compound, source, Debye temperature [K]
Y3Ni13B2 (from data over 0.3-300 K), measured, 374
"InP (F-43m, zincblende, calorimetric, 273 K)", measured, 420
TiN (calorimetric), measured, 636
NaCl (calorimetric), measured, 300
"LiF (low-temperature T^3 limit, calorimetric)", measured, 730
"MnSi (P213, polycrystal, B20, zero field, 2-18 K fit including magnetic spin-wave term, calorimetric)", measured, 534
Cu1.75Li0.25S (superionic cubic), measured, 101
"SnTe (effective value for the Te atom, from temperature dependence of 125Te resonance, for Te)", measured, 141
"CuInTe2 (I-42d, chalcopyrite, 0 K value, calorimetric)", measured, 195
"(Mg0.48Fe0.52)2SiO4 (hortonolite, elastic)", measured, 568
"Bi2S2.52Se0.29Cl0.19 (polycrystal, elastic, 298 K)", measured, 190
"Bi (rhombohedral, low-temperature limit (0 K), calorimetric)", measured, 120